Gap
- C₂ReW: 0 eV
- HfRe₂: 0 eV
- URhGe: 0 eV
- NbRh: 0 eV